It takes around 1.3 eV to lift an electron across the band gap of NaSbSe2. Tl2GeSe3 (Eg = 1.7 eV) is a semiconductor. The band gap of Li2MnSnSe4 is around 2.03 eV. BaZn(SeO3)2 is a wide-gap material with a band gap of 3.8 eV.